- Hg3TeI4 (cubic, incongruent, peritectic): melting point (measured) 273 °C